Experimental results

[experimental] Ag (at 3000 nm): extinction coefficient = 20
[experimental] Cr (at 365 nm): extinction coefficient = 3.2
[experimental] Cr (at 398 nm, polished bulk mirror): extinction coefficient = 3.7
[experimental] GaAs (at 800 nm): extinction coefficient = 0.085